compound & method & melting point [°C] \\
\hline
TiB (incongruent, peritectic) & experiment & 2190 \\